- Na4C60 (body-centred monoclinic polymer): unit cell (measured) a = 11.235 Å, b = 11.719 Å, c = 10.276 Å
- Hg3Tl4As8Sb2S20 (vrbaite): unit cell (measured) b = 23.389 Å
- HfC0.95 (prepared from oxide, possibly impure): unit cell (measured) a = 4.61 Å
- CdMn2O4 (tetragonally distorted spinel, face-centred pseudo-cubic cell, 298 K): unit cell (measured) a = 8.22 Å, c = 9.87 Å
- CsNpF6 (R-3, KOsF6 type, hexagonal axes): unit cell (measured) a = 8.017 Å, c = 8.386 Å
- NiMgSiO4 (olivine, Pbnm setting, partially ordered Ni/Mg): unit cell (measured) a = 4.737 Å, b = 10.172 Å, c = 5.937 Å
- ZnGa2S4 (defect chalcopyrite, structure assignment marked uncertain, 298 K): unit cell (measured) a = 5.274 Å, c = 10.44 Å
- HfAu2 (I4/mmm, MoSi2 type): unit cell (measured) a = 3.52 Å